Experimental results

Researchers measured La(Zn0.5Ti0.5)O3 (ceramic, microwave frequency, sol-gel, sintered at 1350 C) and found that its static permittivity is 30. Researchers measured BeO (ceramic, at 1 MHz, 99% BeO, 2.9 g/cm3, 298 K) and found that its static permittivity is 6.8.